Reported measurements

Experiment gives (NH4)2SiF6 a bulk modulus of 13 GPa.
Experiment gives MnO (powder, manganosite, isothermal) a bulk modulus of 162 GPa.
Experiments find that Na (Im-3m, bcc) has a bulk modulus of 7 GPa.
Experiment gives AgCl0.787Br0.213 (Fm-3m, rock salt, adiabatic, 298 K) a bulk modulus of 42 GPa.